Reported measurements

As measured, LiNbO3 (clamped, along c) is found to have a static permittivity of 28.
As measured, SiO2 (amorphous, fused quartz, at microwave frequencies) is found to have a static permittivity of 3.8.
As measured, Hf0.5Zr0.5O2 (film, mixed orthorhombic/tetragonal, 10 nm ALD film, oxygen-rich (10 s ozone dose), 1 kHz, zero bias, 298 K) is found to have a static permittivity of 36.
BaTiO3 (ceramic, grain size 1 um) was studied experimentally, and its static permittivity equals 6080.
Ca0.7Nd0.3Ti0.7Al0.3O3 (ceramic, microwave frequency) was studied experimentally, and its static permittivity equals 45.
MgFe2O4 (Fd-3m, spinel, microwave ferrite material) was studied experimentally, and its static permittivity equals 8.5.
As measured, BaTiO3 (ceramic, 298 K) is found to have a static permittivity of 1500.
Pb(Mg0.3333Nb0.6667)0.67Ti0.33O3 (clamped (constant strain), small signal, poled, in the basal plane) was studied experimentally, and its static permittivity equals 1430.
As measured, NaNO2 (orthorhombic, unclamped, along axis 2) is found to have a static permittivity of 5.5.
As measured, Pb0.91La0.09(Zr0.65Ti0.35)0.9775O3 (ceramic, relaxor, stressed wafer with one side chemically reduced) is found to have a static permittivity of 3140.
As measured, LiTaO3 is found to have a static permittivity of 43.
As measured, MnO (at 1 MHz and 27.3 MHz, 298 K) is found to have a static permittivity of 18.
As measured, CaTi0.6(Mg0.3333Nb0.6667)0.4O3 (ceramic, at microwave frequency) is found to have a static permittivity of 63.
ZnO (average over directions) was studied experimentally, and its static permittivity equals 9.8.
As measured, BaTiO3 (ceramic, doped with 0.1 at% Dy and Mn, sintered at 1350 C, 298 K) is found to have a static permittivity of 5600.
As measured, BaTiO3 (mechanically clamped (constant strain), along c) is found to have a static permittivity of 109.
As measured, AlN (ceramic, at 9.3 GHz, 298 K) is found to have a static permittivity of 8.3.
MgO (at 92.9 GHz, 298 K) was studied experimentally, and its static permittivity equals 9.8.
As measured, Ca0.73Nd0.27Ti0.73Al0.27O3 (ceramic, at microwave frequency) is found to have a static permittivity of 45.
Al2O3 (average low-frequency value, 298 K) was studied experimentally, and its static permittivity equals 8.8.
As measured, MgO (Fm-3m, NaCl type, at 1 MHz) is found to have a static permittivity of 10.
Ba0.4Na0.2NbO3 (orthorhombic mm2, constant stress, along b) was studied experimentally, and its static permittivity equals 242.
KBr (Fm-3m, NaCl structure, 75 K) was studied experimentally, and its static permittivity equals 4.6.
As measured, BaSO4 (barytes, along b) is found to have a static permittivity of 13.